Laboratory data

Measurements on CdS (for Cd, 973 to 1373 K) yield an activation energy of diffusion of 2 eV.
By experiment, one obtains for SiO2 (amorphous, molecular oxygen diffusion through thermal oxide, for O2) an activation energy of diffusion of 1.17 eV.
Measurements on NaCl (for Cu) yield an activation energy of diffusion of 1.0858 eV.
By experiment, one obtains for InAs (for Se, 873 to 1173 K) an activation energy of diffusion of 2.2 eV.